Laboratory data

Task: give the experimental result for NH4Cl (Fm-3m, B1 (rock-salt), high-temperature phase, above 457 K).
Answer: unit cell a = 6.54 Å

Task: give the experimental result for (PbSe)0.99WSe2 (film, misfit layer compound, in-plane, WSe2 constituent sublattice).
Answer: unit cell a = 3.31 Å